Values from experiment

K2.5Bi2.5Ti4O13 (Ruddlesden-Popper type) | experimental | unit cell a = 5.515 Å, b = 5.545 Å, c = 37.781 Å
CrCl2 (powder, orthorhombic) | experimental | unit cell a = 6.65 Å, b = 5.99 Å, c = 3.48 Å
AgGaGeS4 (orthorhombic, 873 K) | experimental | unit cell a = 12.115 Å, b = 23.007 Å, c = 6.932 Å
SrMo0.5Co0.5O3 (tetragonal perovskite, cell of 1 formula unit) | experimental | unit cell a = 3.937 Å, c = 3.976 Å
GeV4S8 (orthorhombic, cell with doubled b, 4 K) | experimental | unit cell a = 6.836 Å, b = 13.587 Å, c = 9.638 Å
Hg4GeS6 (low-temperature, monoclinic) | experimental | unit cell c = 12.36 Å
Ta4Co2C (Fd-3m, eta (filled Ti2Ni type)) | experimental | unit cell a = 11.59 Å
Pb0.50Sn0.50Te (Fm-3m, NaCl structure) | experimental | unit cell a = 6.387 Å
Cd(OH)1.33Cl0.67 (P-3m1, C6 type) | experimental | unit cell a = 3.58 Å, c = 5.54 Å
Cr3B4 (Ta3B4 type) | experimental | unit cell a = 2.986 Å, b = 13.02 Å, c = 2.952 Å
LaMnO3.15 (ceramic, rhombohedral, oxygen excess approximate, hexagonal axes) | experimental | unit cell a = 5.521 Å, c = 13.329 Å
Co0.25Mg0.75Al2O4 (Fd-3m, spinel, quenched from 1473 K) | experimental | unit cell a = 8.087 Å
BiP5O14 (type III, high-temperature form) | experimental | unit cell a = 8.726 Å, b = 12.95 Å, c = 8.958 Å
LiAlSi2O6 (spodumene) | experimental | unit cell a = 9.45 Å, b = 8.39 Å, c = 5.215 Å
Sr0.5Th0.5VO4 (I41/amd, zircon type) | experimental | unit cell a = 7.399 Å, c = 6.545 Å
Sr2CoOsO6 (I4/m, double perovskite) | experimental | unit cell a = 5.548 Å, c = 7.956 Å